Values from experiment

Researchers measured UPd2Al3 (approximate) and found that its Néel temperature is 14 K.